Experimental results

Cr(NH3)6I3 | measured | Curie-Weiss temperature 1 K